What is the band gap of Nb2SnC? It has none, as it is a metal.

The valence and conduction bands of Sn2SbS2I3 are separated by 1.5 eV.